Values from experiment

Task: give the experimental result for Cu3Sn.
Answer: thermal conductivity 70 W/(m K)